Laboratory data

As measured, Na6Mg(B6O7(OH)6)4(H2O)10 (P21/c, at 589 nm, rivadavite, middle principal value) is found to have a refractive index of 1.481. As measured, SrCO3 (at 589 nm, strontianite, greatest principal value) is found to have a refractive index of 1.667. As10Ge30S60 (amorphous, film, at 632.8 nm, after light exposure, film under 100 nm thick) was studied experimentally, and its refractive index equals 2.23. AgGaS2 (at 1500 nm, in the basal plane, 293 K) was studied experimentally, and its refractive index equals 2.428. As measured, BaSn0.77Ti0.23Si3O9 (P-6c2, at 589 nm, pabstite, natural, in the basal plane) is found to have a refractive index of 1.685. As measured, Ca5Si6O16(OH)2(H2O)6 (Imm2, at 589 nm, plombierite, greatest principal value) is found to have a refractive index of 1.575. As measured, PbF2 (at 589 nm, cation coordination 9, mean if anisotropic) is found to have a refractive index of 1.847. As measured, K2ZrF6 (least principal value) is found to have a refractive index of 1.455. As measured, Gd2O3 (C2/m, monoclinic) is found to have a refractive index of 2.1. CaY(CO3)2F (at 589 nm, synchysite-(Y), in the basal plane) was studied experimentally, and its refractive index equals 1.643. Ca3(OH)2SiO4(H2O) (at 589 nm, least principal value) was studied experimentally, and its refractive index equals 1.589. As measured, ZrSiO4 (I41/amd, at 589 nm, zircon, least principal value) is found to have a refractive index of 1.93. As measured, MgF2 (polycrystal, at 1550 nm, Intran 1) is found to have a refractive index of 1.376. (NH4)2GeF6 (at 589 nm, hexagonal, along c) was studied experimentally, and its refractive index equals 1.425. As measured, SrTiO3 (at 488 nm) is found to have a refractive index of 2.489. BaTiO3 (point group 4mm, along c) was studied experimentally, and its refractive index equals 2.33. As measured, AgCl (at 589 nm, cubic, 298 K) is found to have a refractive index of 2.0668. Zr (at 4762 nm) was studied experimentally, and its refractive index equals 4.3. Mg(UO2)2(PO4)2(H2O)10 (P21/c, at 589 nm, saleeite, greatest principal value) was studied experimentally, and its refractive index equals 1.574. As measured, Rh(NH3)3(NO2)3 (at 589 nm, middle principal value) is found to have a refractive index of 1.72. As measured, BaSi3Al2O10(H2O)4 (at 589 nm, edingtonite, orthorhombic, greatest principal value) is found to have a refractive index of 1.557. As measured, ZnSe (at 10600 nm, Irtran 4) is found to have a refractive index of 2.4034. As measured, MnWO4 (P2/c, at 589 nm, huebnerite, middle principal value) is found to have a refractive index of 2.22. As measured, Be2SiO4 (at 589 nm, phenacite, greatest principal value) is found to have a refractive index of 1.67. Zn2GeO4 (at 589 nm, greatest principal value) was studied experimentally, and its refractive index equals 1.802. As measured, Ge (Fd-3m, at 1800 nm, diamond) is found to have a refractive index of 4.14. C (film, at 633 nm, diamond-like carbon film, ion-beam deposited from C+ at 600 eV) was studied experimentally, and its refractive index equals 2.4. As measured, Eu2O3 (at 589 nm, 6-coordinate polymorph) is found to have a refractive index of 1.983. As measured, CsTm(SO4)2(H2O)4 (P21/c, at 435 nm, middle principal value) is found to have a refractive index of 1.552. As measured, SiO2 (amorphous, at 589 nm, fused silica) is found to have a refractive index of 1.458. As measured, BeAl2O4 (Pnma, at 589 nm, chrysoberyl, mean over optical directions) is found to have a refractive index of 1.75. Na2SO4 (at 589 nm, thenardite, least principal value, 298 K) was studied experimentally, and its refractive index equals 1.464.